Measured properties

In the laboratory, Fe2O3 (R-3c, hematite) shows a pressure derivative of the bulk modulus of 4.5. According to lab measurements, Ag has a pressure derivative of the bulk modulus of 5.6. According to lab measurements, SiO2 (α-quartz, isothermal, Voigt-Reuss-Hill average from single-crystal data) has a pressure derivative of the bulk modulus of 6.4. In the laboratory, LiF (298 K) shows a pressure derivative of the bulk modulus of 4.5.